Values from experiment

- Sn (white, 300 K): elastic constant C13 (measured) 35.78 GPa
- Al2O3 (trigonal): elastic constant C13 (measured) 116 GPa
- Mg0.8Fe0.2SiO3 (orthorhombic pyroxene, 298 K): elastic constant C13 (measured) 54.8 GPa
- TiO2 (P42/mnm, rutile, 573 K): elastic constant C13 (measured) 140.8 GPa
- Mg2SiO4 (forsterite (olivine), 298 K): elastic constant C13 (measured) 69 GPa
- Pb(Mg0.2333Nb0.4667Ti0.3)O3 (pseudo-tetragonal (4mm), poled along [001]): elastic constant C13 (measured) 101 GPa
- Y (P63/mmc, hcp, adiabatic, 300 K): elastic constant C13 (measured) 21 GPa
- Fe2SiO4 (fayalite (olivine), 298 K): elastic constant C13 (measured) 92 GPa
- Ho (P63/mmc, α, hcp, adiabatic, 300 K): elastic constant C13 (measured) 20.72 GPa
- ZrSiO4 (I41/amd, zircon, nonmetamict): elastic constant C13 (measured) 149.5 GPa
- KH2PO4 (293 K): elastic constant C13 (measured) 12.9 GPa
- Bi (301 K): elastic constant C13 (measured) 24.5 GPa